Task: give the experimental result for Si2Th (α, C_c).
Answer: superconducting temperature 3.2 K

Q: What superconducting temperature has been measured for CMo0.2Ta0.8?
A: 7.5 K.

Task: give the experimental result for Si0.263V0.737 (Pm-3n, A15).
Answer: superconducting temperature 16 K

Q: What superconducting temperature has been measured for YBaSrCu3O7 (orthorhombic, resistive midpoint, oxygen content nominal)?
A: 82 K.